formula	defect level above the valence band (measured) [kcal/mol]
CdS (acceptor, for excess S)	23